Values from experiment

composition & method & Debye temperature [K] \\
\hline
InSb (F-43m, zincblende, referred to 0 K, elastic, 0 K) & experiment & 205 \\